Values from experiment

## Mn (Fm-3m, γ, fcc)
Lab-measured results
standard entropy: 32 J/(mol K)

## KHF2 (tetragonal)
Lab-measured results
standard entropy: 105 J/(mol K)

## Ag2CO3 (298 K)
Lab-measured results
standard entropy: 167 J/(mol K)

## MgSiO3 (enstatite, 298.15 K)
Lab-measured results
standard entropy: 66 J/(mol K)

## Tl6SCl4 (298 K)
Lab-measured results
standard entropy: 599 J/(mol K)

## NiSO4 (orthorhombic, 298 K)
Lab-measured results
standard entropy: 101 J/(mol K)

## (Co(NH3)5NO2)(NO3)2 (298 K)
Lab-measured results
standard entropy: 331 J/(mol K)

## PCl5
Lab-measured results
standard entropy: 166 J/(mol K)

## Cr5Si3 (tetragonal, 298 K)
Lab-measured results
standard entropy: 169 J/(mol K)

## Tl2O (298 K)
Lab-measured results
standard entropy: 126 J/(mol K)

## AuF3 (298 K)
Lab-measured results
standard entropy: 114 J/(mol K)

## Th(NO3)4(H2O)5 (298 K)
Lab-measured results
standard entropy: 543 J/(mol K)

## Al2O3(H2O)3 (P21/c, gibbsite, 298 K)
Lab-measured results
standard entropy: 137 J/(mol K)

## BeI2
Lab-measured results
standard entropy: 120 J/(mol K)

## Mo3Si (298 K)
Lab-measured results
standard entropy: 106 J/(mol K)

## AlN (P63mc, wurtzite, 298 K)
Lab-measured results
standard entropy: 20 J/(mol K)